Reported measurements

[measured] Pd (Fm-3m, fcc, annealed, 298 K): Poisson's ratio = 0.39